Measurements on Th2Fe17N2.4 (9d site, for Fe, 85 K) yield an ordered moment of 2.74 μB.

By experiment, one obtains for LaFeO3 (orthorhombic perovskite, for Fe) an ordered moment of 4.4 μB.

Measurements on TbMo6S8 (Chevrel, z-component, low-temperature saturated, for Tb) yield an ordered moment of 8.3 μB.

By experiment, one obtains for La0.95Ca0.05MnO3 (ferromagnetic component of canted structure, Pnma setting, for Mn, along b, 4.2 K) an ordered moment of 0.9 μB.

By experiment, one obtains for Ni0.8Mn0.2 (in 20 kOe field, for Mn, 96 K) an ordered moment of 0.98 μB.

Measurements on Mn1.97Cr0.03Sb (tetragonal, Mn I site, for Mn) yield an ordered moment of 1.4 μB.

Measurements on CuFeO2 (delafosite, for Fe) yield an ordered moment of 4.4 μB.

Measurements on HoCu2Si2 (for Ho) yield an ordered moment of 6.5 μB.

By experiment, one obtains for Mn0.227Pd0.773 (long-period antiphase-domain superstructure, assuming zero Pd moment, for Mn, 77 K) an ordered moment of 4.2 μB.

Measurements on DyBa2Cu3O6.95 (saturation value, for Dy, along c) yield an ordered moment of 6.8 μB.

Measurements on Nd3Co13B2 (2e site, for Nd, 295 K) yield an ordered moment of 1.5 μB.

Measurements on NiS (P63/mmc, nickel arsenide structure, low-temperature antiferromagnetic phase, for Ni) yield an ordered moment of 1.7 μB.

By experiment, one obtains for CrPt (for Cr) an ordered moment of 2.2 μB.